Values from experiment

When Yb0.18Sc1.82O3 (ceramic, 298 K) is measured, the thermal conductivity is 4.57 W/(m K). Researchers measured UO2 (300 K) and found that its thermal conductivity is 9.8 W/(m K). When Al (commercial 99.5% Al conductor grade) is measured, the thermal conductivity is 220 W/(m K). When Al2O3 (sapphire, heat flow at 60 degrees from crystal axis, 300 K) is measured, the thermal conductivity is 46 W/(m K). Researchers measured Bi (87 K) and found that its thermal conductivity is 23.3 W/(m K). When Ni2B is measured, the thermal conductivity is 54.8 W/(m K). Researchers measured AlN (film, 206.8 nm thick, thermal ALD on silicon at 350 C) and found that its thermal conductivity is 240.77 W/(m K). Researchers measured Al2O3 (ceramic, sample density 3.8 g/cm3, 2073 K) and found that its thermal conductivity is 7.4 W/(m K).